NdB6 (for Nd, 620 to 1030 K) was studied experimentally, and its effective paramagnetic moment equals 3.82 μB.
As measured, Mn2PO4F (Curie-Weiss fit above about 100 K, for Mn) is found to have an effective paramagnetic moment of 5.7 μB.
MgCr2O4 (for Cr, 385 to 680 K) was studied experimentally, and its effective paramagnetic moment equals 3.84 μB.
TbH2.08 (for Tb) was studied experimentally, and its effective paramagnetic moment equals 9.4 μB.
Cs2KNiF6 (below 100 K, low-spin Ni3+, approximate; moment is temperature dependent, for Ni) was studied experimentally, and its effective paramagnetic moment equals 1.74 μB.
As measured, LiFePO4 (powder, olivine, for Fe) is found to have an effective paramagnetic moment of 4.98 μB.
As measured, Cs2CrF6 (cubic, for Cr, 294 K) is found to have an effective paramagnetic moment of 3.14 μB.
As measured, TbCuSi (P6/mmm, AlB2 type, for Tb) is found to have an effective paramagnetic moment of 9.62 μB.